By experiment, one obtains for CeSi (Pnma, FeB type) a Néel temperature of 6.2 K.

Measurements on TbNiC2 (Amm2, CeNiC2 type) yield a Néel temperature of 25 K.

By experiment, one obtains for Er0.8Lu0.2Ni2B2C a Néel temperature of 5.2 K.

By experiment, one obtains for NdS (Fm-3m, NaCl type) a Néel temperature of 8.5 K.

Measurements on NH4MnCl3 (approximate) yield a Néel temperature of 105 K.

Measurements on Ir22Mn78 (fct) yield a Néel temperature of 690 K.

By experiment, one obtains for Pb3Fe2WO9 (powder, cubic perovskite, approximate) a Néel temperature of 344 K.

By experiment, one obtains for FeO (Fm-3m, NaCl type) a Néel temperature of 186 K.

Measurements on Sr2ErRuO6 (double perovskite) yield a Néel temperature of 42 K.

Measurements on EuTe (Fm-3m, rock-salt) yield a Néel temperature of 9.8 K.

Measurements on ZnV2O4 (I41/amd, tetragonal spinel) yield a Néel temperature of 44 K.

Measurements on NpRh2Sn (Pnma, polycrystal, Fe3C type, 8% Np/Rh antisite disorder, as-cast) yield a Néel temperature of 34 K.

Measurements on PrBa2Cu3O7 (ordering of Pr moments, approximate) yield a Néel temperature of 17 K.

By experiment, one obtains for Rb2FeF4 (I4/mmm, K2NiF4 type) a Néel temperature of 56 K.

Measurements on GdFe2Ge2 yield a Néel temperature of 11 K.

By experiment, one obtains for PrCo2Ge2 (I4/mmm) a Néel temperature of 28 K.

Measurements on SmMn6Al6 (R-3m, Th2Zn17 type) yield a Néel temperature of 25 K.

Measurements on YBa2Cu3O6 (tetragonal) yield a Néel temperature of 415 K.

By experiment, one obtains for HoFeO3 (orthorhombic, rare-earth sublattice ordering only, hydrothermal sample) a Néel temperature of 3.8 K.

By experiment, one obtains for ZnFe2O4 a Néel temperature of 9 K.

By experiment, one obtains for Dy (extrapolated to 1 bar from high-pressure data) a Néel temperature of 182 K.

Measurements on Fe5(OH)6(SO4)2 (approximate) yield a Néel temperature of 8.5 K.

By experiment, one obtains for Mn0.5Zn0.5F2 a Néel temperature of 21 K.

Measurements on Dy yield a Néel temperature of 179 K.

Measurements on Pb2CoTaO6 (perovskite) yield a Néel temperature of 153 K.

Measurements on ErMnO3 yield a Néel temperature of 77 K.

By experiment, one obtains for Cs2FeF5(H2O) (α) a Néel temperature of 2.7 K.

By experiment, one obtains for FeF3 (rhombohedral) a Néel temperature of 363 K.

By experiment, one obtains for LaFeO3 (perovskite) a Néel temperature of 750 K.

Measurements on Cr42Mn58 (from power-law fit of resistivity derivative) yield a Néel temperature of 736 K.

By experiment, one obtains for V2O3 (monoclinic) a Néel temperature of 170 K.

Measurements on Er3Ga5O12 yield a Néel temperature of 0.8 K.